| compound | magnetic order, measured |
|---|---|
| EuFe2As2 | antiferromagnetic |
| Ir0.18Mn0.82 | antiferromagnetic |
| CrN (Pnma, orthorhombic, bulk) | antiferromagnetic |
| BiCr0.6Ga0.4O3 (R3c, canted, weak ferromagnetism) | antiferromagnetic |
| Tm (four hexagonal layers up, three down) | ferrimagnetic |
| CoF3 (rhombohedral VF3 type) | antiferromagnetic |
| Mn1.5Cr(CN)6 (Prussian blue type, fcc, hydrated) | ferrimagnetic |
| EuPd2 | ferromagnetic |
| Er (conical spiral, net moment along c, low temperature) | ferromagnetic |
| TbSb (cubic) | antiferromagnetic |
| UPt2Si2 (polycrystal, tetragonal) | antiferromagnetic |
| Ce3Sn7 (Ce3Sn7 type) | antiferromagnetic |
| PuGa3 (R-3m, trigonal (R-3m)) | ferromagnetic |
| Ga0.963Mn0.037As (film, p-type, as-grown epitaxial film, not hydrogen-passivated, 20 K) | ferromagnetic |
| Mn11Si19 (tetragonal, helical) | antiferromagnetic |
| MnNi (P4/mmm, tetragonal) | antiferromagnetic |